Experimental results

SiO2 (tridymite) was studied experimentally, and its monoclinic angle β equals 117.75 °.

Mg3Si2O5(OH)4 (clinochrysotile 2Mcl) was studied experimentally, and its monoclinic angle β equals 93.17 °.

As measured, Pb(PO3)2 is found to have a monoclinic angle β of 91.37 °.

Ba((UO2)3O3(OH)2)(H2O)3 (protasite) was studied experimentally, and its monoclinic angle β equals 90.4 °.

As measured, CrVF5 (monoclinic, 298 K) is found to have a monoclinic angle β of 125 °.

Pu (α, monoclinic) was studied experimentally, and its monoclinic angle β equals 101.89 °.

As measured, CuCl2 (distorted CdI2 type, monoclinic) is found to have a monoclinic angle β of 122 °.

As measured, CuZn(CO3)(OH)2 (rosasite, P2_1/a setting) is found to have a monoclinic angle β of 110.42 °.

As measured, NdCl3(H2O)6 is found to have a monoclinic angle β of 93 °.

As measured, Sr2Cu(BO3)2 (α) is found to have a monoclinic angle β of 116.98 °.

As measured, LiAsO3 is found to have a monoclinic angle β of 110.53 °.

As measured, Cd2.53Mg0.47(PO4)2 (β-Zn3(PO4)2 type) is found to have a monoclinic angle β of 120.84 °.